Measured properties

Measurements on NH4H2PO4 (at 500 nm, r63, unclamped, 298 K) yield a Pockels coefficient of 8.4 pm/V.
By experiment, one obtains for ZnSe (at 546 nm, cubic, r41, low frequency (unclamped)) a Pockels coefficient of 2 pm/V.